Reported measurements

Measurements on MgSiO3 (Pnma, bridgmanite, isothermal, K0' = 3.7) yield a bulk modulus of 259 GPa.